Reported measurements

Experiments find that CdTe (acceptor, A-centre, for In_Cd-V_Cd complex) has a defect level above the valence band of 0.14 eV.

Experiments find that GaAs (acceptor, first of two levels, for Fe) has a defect level above the valence band of 0.37 eV.